Laboratory data

Experiments find that Li6PS5Cl (argyrodite, for Li) has an activation energy of ionic conduction of 0.38 eV.

Experiment gives NaCl (823 to 923 K) an activation energy of ionic conduction of 1.92 eV.

Experiments find that K0.50Bi0.50F2 (for F) has an activation energy of ionic conduction of 0.38 eV.